Measured properties

- HfTe5 (powder, HfTe5 type, 293 K): unit cell (lab-measured) a = 3.971 Å, b = 14.499 Å, c = 13.729 Å
- BaAl3(PO4)(PO3OH)(OH)6 (R3m, gorceixite): unit cell (lab-measured) a = 7.036 Å, c = 17.282 Å